[experimental] Nb (bcc, for O): diffusion prefactor D0 = 0.021 cm²/s
[experimental] Fe (δ, for Fe, 1678 to 1788 K): diffusion prefactor D0 = 6.8 cm²/s
[experimental] Ni0.8Cr0.2 (for Ni): diffusion prefactor D0 = 1.6 cm²/s
[experimental] Mg (hcp, for Mg): diffusion prefactor D0 = 1.1 cm²/s